Laboratory data

compound & method & shear modulus [GPa] \\
\hline
Mg2GeO4 (spinel, 298 K) & experiment & 110 \\
Mo (unrelaxed, resolved along <111> on {110}, {211} or {321}) & experiment & 142.8 \\
Mg (hcp) & experiment & 16.4 \\
Y3Ga5O12 (Ia-3d, garnet, average from measured elastic constants) & experiment & 92 \\
Bi & experiment & 12 \\
Mg (300 K) & experiment & 16.6 \\
C (Fd-3m, diamond) & experiment & 533.4 \\
Ti (polycrystal, commercially pure, 99.5% Ti, wrought, 298 K) & experiment & 38.6 \\
Zr (P63/mmc, hcp, textured rod samples, along c, 273 K) & experiment & 32.4 \\
SiC (298 K) & experiment & 168 \\
Cu0.7Zn0.3 & experiment & 38 \\
W & experiment & 164.1 \\
KF & experiment & 16 \\